How wide is the energy gap in bismuth thioiodide (BiSI)? It's 1.63 eV.

How wide is the energy gap in sodium bismuthate? It's about 2.6 eV.